Values from experiment

formula & method & unit cell \\
\hline
Cu2CdSnSe4 (I-42m, stannite, 300 K) & experiment & a = 5.831 Å, c = 11.394 Å \\
PdTe (hexagonal) & experiment & a = 4.135 Å, c = 5.674 Å \\
LiVO3 (monoclinic, cell setting with beta 93.33 deg) & experiment & a = 9.542 Å, b = 8.406 Å, c = 5.874 Å \\
NaNO3 (calcite type (NaNO3 structure), hexagonal cell, 548 K) & experiment & a = 5.075 Å, c = 17.523 Å \\
Cu2ZnSnS4 (tetragonal) & experiment & c = 10.868 Å \\
Np (α, orthorhombic, 293 K) & experiment & a = 4.721 Å, b = 4.888 Å, c = 6.661 Å \\
BaCd (bcc) & experiment & a = 4.215 Å \\
Cs2NaAmCl6 (face-centred cubic) & experiment & a = 10.86 Å \\
Na2B4O7 (triclinic cell, 295 K) & experiment & a = 6.545 Å, b = 8.62 Å, c = 10.486 Å \\
YBa2Cu3O6.6 (film, c-axis film on YSZ, vacuum annealed, oxygen content estimated from XRD) & experiment & c = 11.73 Å \\
TiAg (P4/mmm, L1_0) & experiment & a = 4.1 Å, c = 4.07 Å \\
InN (F-43m, film, zincblende) & experiment & a = 5.01 Å \\